Task: give the experimental result for Mg3Bi2.
Answer: density 5.95 g/cm³

Q: What density has been measured for CaBAsO5 (hexagonal)?
A: 3.7 g/cm³.

Task: give the experimental result for CuGaS2 (gallite).
Answer: density 4.36 g/cm³

Q: What density has been measured for Na2GeO3 (monoclinic)?
A: 3.31 g/cm³.